{"formula": "ReO3 (monoclinic)", "source": "lab-measured", "bulk modulus [GPa]": 96}
{"formula": "GaN (P63mc, wurtzite)", "source": "lab-measured", "bulk modulus [GPa]": 203}
{"formula": "Hf (P63/mmc, hcp)", "source": "lab-measured", "bulk modulus [GPa]": 110}
{"formula": "MgO (approximate)", "source": "lab-measured", "bulk modulus [GPa]": 164}
{"formula": "Co (hexagonal, adiabatic, from single-crystal elastic constants, Voigt average, 173 K)", "source": "lab-measured", "bulk modulus [GPa]": 193}
{"formula": "ZrGeO4", "source": "lab-measured", "bulk modulus [GPa]": 238}
{"formula": "V (cubic, from single-crystal elastic constants, 225 K)", "source": "lab-measured", "bulk modulus [GPa]": 156}
{"formula": "YbS (powder, isothermal, pressure derivative assumed 4)", "source": "lab-measured", "bulk modulus [GPa]": 60}
{"formula": "Ag (isothermal, 298 K)", "source": "lab-measured", "bulk modulus [GPa]": 101}
{"formula": "Ca3Al2(SiO4)3 (grossular garnet, adiabatic, 600 K)", "source": "lab-measured", "bulk modulus [GPa]": 163}
{"formula": "Na", "source": "lab-measured", "bulk modulus [GPa]": 7.6}
{"formula": "Ag (from single-crystal elastic constants)", "source": "lab-measured", "bulk modulus [GPa]": 99}
{"formula": "Cr2GeC", "source": "lab-measured", "bulk modulus [GPa]": 182}
{"formula": "Cr (Im-3m, bcc, extrapolated to 0 K, 0 K)", "source": "lab-measured", "bulk modulus [GPa]": 192}
{"formula": "Ca5In2Sb6", "source": "lab-measured", "bulk modulus [GPa]": 38}
{"formula": "SrO (Fm-3m, NaCl type, mean cation polyhedral modulus, equals crystal's by symmetry)", "source": "lab-measured", "bulk modulus [GPa]": 91}
{"formula": "SrSO4 (celestite, isotropic polycrystalline average)", "source": "lab-measured", "bulk modulus [GPa]": 82}
{"formula": "Al2O3", "source": "lab-measured", "bulk modulus [GPa]": 242}
{"formula": "Au (298 K)", "source": "lab-measured", "bulk modulus [GPa]": 166}
{"formula": "GaSb (isothermal, 298 K)", "source": "lab-measured", "bulk modulus [GPa]": 56}
{"formula": "KI (Fm-3m, NaCl structure)", "source": "lab-measured", "bulk modulus [GPa]": 12}
{"formula": "KCl (Fm-3m, rock salt, adiabatic, from single-crystal elastic constants, 298 K)", "source": "lab-measured", "bulk modulus [GPa]": 18}
{"formula": "(Fe0.8Mg0.2)2SiO4 (Fd-3m, γ (spinel), isothermal, K' fixed at 4.0, 298 K)", "source": "lab-measured", "bulk modulus [GPa]": 208}
{"formula": "Ar (fcc, isothermal)", "source": "lab-measured", "bulk modulus [GPa]": 2.5}